Reported measurements

As measured, Na0.44Ca0.56Al1.56Si2.44O8 (plagioclase) is found to have an elastic constant C15 of -8.1 GPa.